Measured properties

By experiment, one obtains for Al2O3 (ceramic, hot pressed, approximate) a linear thermal expansion coefficient of 8 10⁻⁶/K.